Experiment gives Fe (Im-3m, alpha and delta, measured at 773-1123 and 1683-1743 K, for N, 773 to 1743 K) an activation energy of diffusion of 19 kcal/mol. Experiments find that Al0.515Ni0.485 (polycrystal, for Co, 1323 to 1623 K) has an activation energy of diffusion of 60 kcal/mol. Experiments find that Cu0.9117Al0.0883 (polycrystal, for Cu, 1073 to 1313 K) has an activation energy of diffusion of 47 kcal/mol. Experiments find that Cd (for Cd, 473 to 558 K) has an activation energy of diffusion of 20 kcal/mol. Experiments find that Co (for C, 1223 to 1323 K) has an activation energy of diffusion of 38 kcal/mol. Experiment gives RbAl11O17 (β-alumina, for Rb, in the basal plane, 473 to 673 K) an activation energy of diffusion of 7.2 kcal/mol. Experiments find that SiO2 (amorphous, fused silica, Herasil silica glass, homogeneous, under gamma irradiation, for Na, 1073 to 1373 K) has an activation energy of diffusion of 18 kcal/mol. Experiments find that Fe (Fm-3m, fcc, for N) has an activation energy of diffusion of 34 kcal/mol. Experiment gives Ti0.832Cr0.168 (Im-3m, bcc, 18 wt% Cr, for Cr, 1198 to 1451 K) an activation energy of diffusion of 44 kcal/mol. Experiment gives U (γ, chemical diffusion, dilute, for Ba, 1123 to 1313 K) an activation energy of diffusion of 41 kcal/mol. Experiment gives Fe0.93Si0.07 (for Si, 1403 to 1493 K) an activation energy of diffusion of 44 kcal/mol. Experiment gives Al (Fm-3m, fcc, slightly curved Arrhenius plot, for Al) an activation energy of diffusion of 29 kcal/mol. Experiment gives UO2.004 (approximate value, approximate composition, for O) an activation energy of diffusion of 30 kcal/mol. Experiment gives Ta (for N, 323 to 2273 K) an activation energy of diffusion of 40 kcal/mol. Experiment gives UO2 (Fm-3m, fluorite, approximate, stoichiometric, volume diffusion, for U) an activation energy of diffusion of 130 kcal/mol. Experiment gives Fe (with 0.004% Sn, for Fe, 1323 to 1623 K) an activation energy of diffusion of 68 kcal/mol. Experiments find that NaCl (natural crystals, volume diffusion probable, for He, 298 to 420 K) has an activation energy of diffusion of 19 kcal/mol. Experiments find that Bi (self-diffusion, for Bi, along c, 485 to 542 K) has an activation energy of diffusion of 31 kcal/mol. Experiment gives Hf0.949Zr0.051 (181Hf tracer, for Hf, 2058 to 2431 K) an activation energy of diffusion of 44 kcal/mol. Experiments find that C (graphite, for Ag, in the basal plane, 1023 to 1323 K) has an activation energy of diffusion of 64 kcal/mol. Experiments find that BaTiO3 (for Ba) has an activation energy of diffusion of 89 kcal/mol. Experiment gives Fe2O3 (hematite, self-diffusion, for O, 1173 to 1523 K) an activation energy of diffusion of 78 kcal/mol. Experiment gives Pt (chemical diffusion, for H, 873 to 1173 K) an activation energy of diffusion of 5.9 kcal/mol. Experiments find that GaAs (F-43m, zinc blende, for Cd, 1141 to 1422 K) has an activation energy of diffusion of 56 kcal/mol.